Reported measurements

formula	unit cell (experimental)
HfAl (CrB type (Bf))	a = 3.25 Å, b = 10.83 Å, c = 4.28 Å
Tb2Ti2O7 (approximate, cubic cell)	a = 10.2 Å
Y5S7 (monoclinic)	a = 12.768 Å, b = 3.803 Å, c = 11.545 Å
Cu3TmS3 (P-3, trigonal)	a = 3.869 Å, c = 6.303 Å